Reported measurements

[experimental] MgFe2O4 (film, K1, epitaxial on MgO, quenched from 400 C): magnetic anisotropy constant = -0.0045 MJ/m³
[experimental] Co0.0372Mn0.647Fe2.31O4 (290 K): magnetic anisotropy constant = 0.012 MJ/m³
[experimental] La2Co14B (effective K1, 4.2 K): magnetic anisotropy constant = -1.4 MJ/m³
[experimental] FePt (P4/mmm, film, L1_0, chemically ordered, uniaxial Ku): magnetic anisotropy constant = 6 MJ/m³
[experimental] Fe14Pr2B (K1, 300 K): magnetic anisotropy constant = 4.5 MJ/m³
[experimental] Fe7S8 (C2/c, monoclinic pyrrhotite): magnetic anisotropy constant = 0.32 MJ/m³
[experimental] Co (P63/mmc, hcp, uniaxial Ku1, 298 K): magnetic anisotropy constant = 0.45 MJ/m³
[experimental] Ni0.9853Cr0.0147 (K1, 298 K): magnetic anisotropy constant = -0.0011 MJ/m³